Laboratory data

Re | experimental | superconducting temperature 1.7 K
HgBa2CuO5 (Hg-1201, highest reported, optimized doping, nominal oxygen content) | experimental | superconducting temperature 97 K
Tb1.2Mo6S8 (R-3, Chevrel) | experimental | superconducting temperature 1.7 K
Tl2Ba2CuO6 (Tl-2201, annealed in Ar at 400 C, nominal oxygen content) | experimental | superconducting temperature 75 K
YBa2Cu3O7 (film, approximate, good films) | experimental | superconducting temperature 90 K
Nb3Sn (Pm-3n, A15, ordered crystalline state) | experimental | superconducting temperature 18 K
MgB2 (polycrystal) | experimental | superconducting temperature 38.4 K
Bi2Sr2CaCu2O8 (approximate value) | experimental | superconducting temperature 85 K
La1.85Sr0.15CuO4 (approximate value) | experimental | superconducting temperature 40 K
Nb3Ge (highest reported) | experimental | superconducting temperature 23 K
Bi2Sr2Ca2Cu3O10 (Bi-2223, oxygen content 10+δ) | experimental | superconducting temperature 110 K
BSr2Ca2Cu3O9 (tetragonal) | experimental | superconducting temperature 75 K